Si (n-type Si, with TiSi2) by measurement -> Schottky barrier for electrons 600 meV
GaAs ((110) face, 1e+17 carriers per cm³, n-type, metal deposited as clusters on Xe buffer layer, about 35 A coverage, approximate metal-independent value, with Co) by measurement -> Schottky barrier for electrons 320 meV